{"formula": "NH4CdPO4(H2O) (orthorhombic)", "source": "measured", "unit cell": "a = 5.825 Å, b = 5.025 Å, c = 8.879 Å"}
{"formula": "KAl3Si3O10(OH)2 (muscovite)", "source": "measured", "unit cell": "a = 5.204 Å"}
{"formula": "(NSOCl)3 (α)", "source": "measured", "unit cell": "a = 7.552 Å, b = 11.54 Å, c = 10.078 Å"}
{"formula": "Cu3Si (hexagonal)", "source": "measured", "unit cell": "a = 4.04 Å, c = 2.44 Å"}
{"formula": "SrB6 (cubic hexaboride)", "source": "measured", "unit cell": "a = 4.19 Å"}
{"formula": "(NH4)ZnGa(PO4)2 (monoclinic)", "source": "measured", "unit cell": "a = 9.406 Å, b = 9.881 Å, c = 8.612 Å"}
{"formula": "PuAl3 (hexagonal, stable 1300-1483 K)", "source": "measured", "unit cell": "a = 6.084 Å, c = 14.427 Å"}
{"formula": "WO3 (triclinic)", "source": "measured", "unit cell": "c = 7.28 Å"}
{"formula": "Na2CO3 (β, 703 K)", "source": "measured", "unit cell": "a = 9.01 Å, b = 5.231 Å, c = 6.345 Å"}
{"formula": "SmRu2 (Fd-3m, cubic Laves phase, MgCu2 type)", "source": "measured", "unit cell": "a = 7.58 Å"}
{"formula": "GdCo2Fe2B (P6/mmm, CeCo4B type, 298 K)", "source": "measured", "unit cell": "a = 5.104 Å, c = 6.924 Å"}
{"formula": "Er (P63/mmc, hcp)", "source": "measured", "unit cell": "c = 5.58 Å"}
{"formula": "ScSiTe3 (hexagonal)", "source": "measured", "unit cell": "a = 7.006 Å, c = 21.292 Å"}
{"formula": "Sm2SiO5 (RE2[SiO4]O structure type A)", "source": "measured", "unit cell": "a = 9.161 Å, b = 7.112 Å, c = 6.821 Å"}
{"formula": "Sm17(Fe4B4)15 (P42/n)", "source": "measured", "unit cell": "c = 58.89 Å"}
{"formula": "CaB2O4 (orthorhombic)", "source": "measured", "unit cell": "a = 6.19 Å, b = 11.6 Å, c = 4.28 Å"}